Laboratory data

According to lab measurements, KBr (mean over range, 194 to 273 K) has a volume thermal expansion coefficient of 110 10⁻⁶/K.
According to lab measurements, ZrSiO4 (I41/amd, zircon, 298 K) has a volume thermal expansion coefficient of 11.8 10⁻⁶/K.